{"formula": "TiO (β)", "source": "lab-measured", "melting point [°C]": 1780}
{"formula": "Ag (>99.9% purity)", "source": "lab-measured", "melting point [°C]": 960}